Experimental results

formula & method & activation energy of diffusion [kJ/mol] \\
\hline
Ge (for Ag, 900 to 1200 K) & experiment & 96.5 \\
MgAl2O4 (Fd-3m, spinel, for O) & experiment & 404 \\
Co0.211Ni0.789 (polycrystal, contains 0.1-0.2 Mg, for Ni, 1433 to 1683 K) & experiment & 262.1 \\
Ni (Arrhenius fit to measured D, for Cu, 1048 to 1323 K) & experiment & 254.39 \\
Pu (δ, chemical diffusion, 3.74-7.17 at% Ce, for Ce, 676 to 801 K) & experiment & 124 \\
Zr (β, chemical diffusion, for H, 1033 to 1283 K) & experiment & 34.8 \\
Ag (for As, 915 to 1213 K) & experiment & 149.5 \\
Mo0.451W0.549 (chemical interdiffusion, composition converted from wt%, for W, 2273 to 2773 K) & experiment & 438.4 \\